MgSO4(H2O)6 (at 589 nm, hexahydrite, greatest principal value) was studied experimentally, and its refractive index equals 1.456.

As measured, Pb2Mg2Si2O7(OH)2 (at 589 nm, molybdophyllite, along c) is found to have a refractive index of 1.761.

As measured, CuFe6(PO4)4(OH)8(H2O)4 (at 589 nm, chalcosiderite, least principal value) is found to have a refractive index of 1.775.

As measured, NaAl4(OH)4(AsO4)3(H2O)4 (at 589 nm) is found to have a refractive index of 1.556.

As measured, KTa0.65Nb0.35O3 (at 546 nm, tetragonal (4mm), in the basal plane) is found to have a refractive index of 2.318.

As measured, NaAlSi3O8 (P-1, at 589 nm, albite, natural, Ab 98.0 mol%, least principal value) is found to have a refractive index of 1.529.

LiNbO3 (at 1550 nm, telecom C-band, along c) was studied experimentally, and its refractive index equals 2.14.

CsH2AsO4 (in the basal plane) was studied experimentally, and its refractive index equals 1.5514.

Mg5(SiO4)2F2 (P21/c, at 589 nm, chondrodite, synthetic, middle principal value) was studied experimentally, and its refractive index equals 1.594.

SiO2 (at 630 nm, along c) was studied experimentally, and its refractive index equals 1.555.

As measured, K2PdCl4 (P4/mmm, at 589 nm, tetragonal, along c) is found to have a refractive index of 1.523.

As measured, Cu (at 10000 nm) is found to have a refractive index of 12.

As measured, LiTaO3 (at 630 nm, in the basal plane, 298 K) is found to have a refractive index of 2.176.

As measured, K2(UO2)2(VO4)2(H2O)3 (at 589 nm, carnotite, single listed value) is found to have a refractive index of 1.93.

As measured, Al2O3 (at 589.3 nm, ruby, Cr-doped) is found to have a refractive index of 1.77.

K2Rh2(NH3)4(NO2)8(H2O) (at 589 nm, middle principal value) was studied experimentally, and its refractive index equals 1.69.

ZrSiO4 (I41/amd, at 589.3 nm, zircon, approximate, varies between samples, along c) was studied experimentally, and its refractive index equals 1.968.

Si was studied experimentally, and its refractive index equals 3.435.

InAs (at 1380 nm, cubic) was studied experimentally, and its refractive index equals 3.516.

SiO2 (amorphous, film, electron-beam-assisted CVD, 350 °C substrate) was studied experimentally, and its refractive index equals 1.469.

As measured, Zr (film, at 633 nm, sputtered 300 nm film) is found to have a refractive index of 2.13.

As measured, SbNbO4 (Pna21, at 589 nm, stibiocolumbite, natural mineral, may contain Ta, greatest principal value) is found to have a refractive index of 2.4588.

As measured, TbPO4 (at 589 nm, in the basal plane) is found to have a refractive index of 1.677.

Na3Sr(PO4)(CO3) (P21, at 589 nm, crawfordite, middle principal value) was studied experimentally, and its refractive index equals 1.564.

As measured, SiO2 (amorphous, film, CVD from SiH4 + O2 at 450 C) is found to have a refractive index of 1.44.

Al(SO4)F(H2O)5 (Pbca, at 589 nm, khademite, greatest principal value) was studied experimentally, and its refractive index equals 1.487.

As measured, Nd2(MoO4)3 (at 589 nm, tetragonal, single value) is found to have a refractive index of 2.005.

As measured, KAlSi3O8 (P-1, at 589 nm, microcline, least principal value) is found to have a refractive index of 1.514.

As measured, HgO (at 589 nm, montroydite, orthorhombic, single value) is found to have a refractive index of 2.5.

AgCl (infrared ATR material) was studied experimentally, and its refractive index equals 2.

Na2Fe2Al(PO4)3 (at 589 nm, middle principal value) was studied experimentally, and its refractive index equals 1.691.

AlPO4(H2O)2 (at 589 nm, variscite, greatest principal value) was studied experimentally, and its refractive index equals 1.593.